Mg2Si (Fm-3m, antifluorite) was studied experimentally, and its Young's modulus equals 120 GPa.